Experimental results

Measurements on Ni0.795Fe0.180Mo0.025 (polycrystal, annealed) yield a Young's modulus of 210 GPa.
By experiment, one obtains for Cu (polycrystal, hard drawn wire) a Young's modulus of 117 GPa.